Laboratory data

LiOH | lab-measured | melting point 471.1 °C
Ag2BrNO3 | lab-measured | melting point 182 °C
Zn (hexagonal) | lab-measured | melting point 419.6 °C
PbSe (congruent) | lab-measured | melting point 1076 °C
TaC (face-centred cubic) | lab-measured | melting point 3983 °C
BaBi10B6O25 (congruent) | lab-measured | melting point 695 °C
HfC (cubic) | lab-measured | melting point 3928 °C
Sm2GeSe5 (congruent) | lab-measured | melting point 1025 °C
Na (bcc) | lab-measured | melting point 97.5 °C
LuI3 (BiI3 type) | lab-measured | melting point 1050 °C
VO2 (β) | lab-measured | melting point 1542 °C
V3B2 | lab-measured | melting point 2066 °C
Li2ZrO3 | lab-measured | melting point 1620 °C
Li2In2SiSe6 (monoclinic, congruent) | lab-measured | melting point 801 °C
GaI2 (congruent) | lab-measured | melting point 211 °C
Al2O3 (sapphire) | lab-measured | melting point 2045 °C
P2O5 | lab-measured | melting point 582 °C
PuI3 | lab-measured | melting point 777 °C
W3Ru2 | lab-measured | melting point 2300 °C
MoSi2 | lab-measured | melting point 2050 °C
SrSO4 (orthorhombic) | lab-measured | melting point 1605 °C
WC | lab-measured | melting point 2867 °C
SrS (cubic) | lab-measured | melting point 2226 °C
ZrC | lab-measured | melting point 3510 °C
TiC (face-centred cubic) | lab-measured | melting point 3150 °C
AlAs | lab-measured | melting point 1770 °C
Fe2P (hexagonal) | lab-measured | melting point 1370 °C
NH4GaCl4 | lab-measured | melting point 308 °C
P2F4 | lab-measured | melting point -86.5 °C
Ba | lab-measured | melting point 714 °C
Os | lab-measured | melting point 3030 °C
MoC (face-centered cubic) | lab-measured | melting point 2695 °C